Reported measurements

Measurements on PbZn2(AsO4)2(H2O)2 (helmutwinklerite, triclinic, measured specific gravity) yield a density of 5.3 g/cm³.
Measurements on Gd3Ga5O12 (ceramic, garnet, Cr,Ce-doped) yield a density of 7.1 g/cm³.
By experiment, one obtains for Nb (specific gravity of solid metal) a density of 8.57 g/cm³.
Measurements on Sm (printed as specific gravity) yield a density of 7.536 g/cm³.
By experiment, one obtains for MgAl2O4 (Fd-3m, spinel, theoretical full density) a density of 3.59 g/cm³.
Measurements on K (273 K) yield a density of 0.859 g/cm³.
Measurements on NiO (293 K) yield a density of 6.69 g/cm³.
By experiment, one obtains for CoO(OH) (R-3m, heterogenite, calculated from X-ray cell) a density of 4.931 g/cm³.
By experiment, one obtains for Gd (given as specific gravity) a density of 7.898 g/cm³.
Measurements on Gd4O4Se3 (X-ray density) yield a density of 7.5 g/cm³.
Measurements on Se (amorphous, 298 K) yield a density of 4.285 g/cm³.
Measurements on HfSi (Pnma, FeB type) yield a density of 10.27 g/cm³.